Values from experiment

By experiment, one obtains for Li (polarised along [1-10], along [110], 298 K) a transverse speed of sound of 1.41 km/s.

Measurements on Mg2SiO4 (forsterite, displacement along [010], along [100]) yield a transverse speed of sound of 5.019 km/s.

By experiment, one obtains for Mg2SiO4 (Fd-3m, ringwoodite, anhydrous) a transverse speed of sound of 5.77 km/s.

By experiment, one obtains for V (polycrystal, 293 K) a transverse speed of sound of 2.78 km/s.

By experiment, one obtains for Gd a transverse speed of sound of 1.69 km/s.

By experiment, one obtains for C (Fd-3m, diamond, parallel-polarised transverse mode, along [110]) a transverse speed of sound of 12.82 km/s.

By experiment, one obtains for U (polycrystal, 293 K) a transverse speed of sound of 2 km/s.

Measurements on Mo (polarized along [1-10], along [110], 293 K) yield a transverse speed of sound of 3.73 km/s.

By experiment, one obtains for Mg2SiO4 (298 K) a transverse speed of sound of 5.02 km/s.

By experiment, one obtains for AlN (ceramic, hot pressed, 1% porosity) a transverse speed of sound of 6.27 km/s.

By experiment, one obtains for KAlSi3O8 (orthoclase, 298 K) a transverse speed of sound of 3.07 km/s.

By experiment, one obtains for Na0.71Ca0.29Al1.29Si2.71O8 (plagioclase, displacement along [001], along [110]) a transverse speed of sound of 2.9 km/s.

Measurements on CsPbCl3 (Pm-3m, cubic perovskite, isotropic Hill average from single-crystal constants, 323 K) yield a transverse speed of sound of 1.166 km/s.

Measurements on Si (Fd-3m, diamond, fast shear mode TA2, along [110]) yield a transverse speed of sound of 5.84 km/s.

By experiment, one obtains for TiO2 (P42/mnm, rutile, Hill average from single-crystal constants, 298 K) a transverse speed of sound of 5.138 km/s.

By experiment, one obtains for Mn1.62Fe1.38Al2Si3O12 (Ia-3d, garnet, along [001]) a transverse speed of sound of 4.723 km/s.